Q: What ferroelectric Curie temperature has been measured for Sr0.48Ba0.52Nb2O6 (tetragonal tungsten bronze)?
A: 115 °C.

Task: give the experimental result for Pb(Co0.33Ta0.67)O3 (perovskite).
Answer: ferroelectric Curie temperature -140 °C

Q: What ferroelectric Curie temperature has been measured for LiNbO3 (doped with 1 mol% MgO)?
A: 1170 °C.

Q: What ferroelectric Curie temperature has been measured for RbTaO3 (approximate)?
A: 245 °C.

Task: give the experimental result for Ba0.5Sr0.5TiO3 (approximate).
Answer: ferroelectric Curie temperature -50 °C

Q: What ferroelectric Curie temperature has been measured for Ba0.975La0.025TiO3 (ceramic, approximate, at 100 kHz, solid state reaction, nominal La content, Ti vacancies not in formula)?
A: 75 °C.

Q: What ferroelectric Curie temperature has been measured for Ba1.3Sr3.7Nb10O30 (tungsten bronze type)?
A: 75 °C.

Task: give the experimental result for KNbO3.
Answer: ferroelectric Curie temperature 436 °C

Q: What ferroelectric Curie temperature has been measured for K0.5Na0.5NbO3 (ceramic, perovskite, air-fired)?
A: 420 °C.

Task: give the experimental result for K0.47Na0.53NbO3 (tetragonal to cubic transition, from permittivity).
Answer: ferroelectric Curie temperature 390 °C

Task: give the experimental result for Pb2Bi4Ti5O18 (ceramic, five-layer Aurivillius, sol-gel, sintered at 1050 C, 95% dense).
Answer: ferroelectric Curie temperature 292 °C

Q: What ferroelectric Curie temperature has been measured for PbMg0.3133Nb0.6267Ti0.06O3 (ceramic, perovskite, relaxor, diffuse transition)?
A: 25 °C.

Task: give the experimental result for (PbYb0.5Nb0.5O3)0.5(PbTiO3)0.5 (approximate, morphotropic phase boundary composition).
Answer: ferroelectric Curie temperature 360 °C

Q: What ferroelectric Curie temperature has been measured for Ba0.75Bi0.125K0.125TiO3 (ceramic, perovskite)?
A: 172 °C.

Task: give the experimental result for Pb0.962Ba0.024Sr0.024Sc0.08Mg0.0567Ni0.0567Nb0.3067Zr0.13Ti0.37O3 (ceramic, perovskite, after poling).
Answer: ferroelectric Curie temperature 153 °C

Q: What ferroelectric Curie temperature has been measured for Bi4Ti2.9Nb0.05Ta0.05O12 (ceramic)?
A: 690 °C.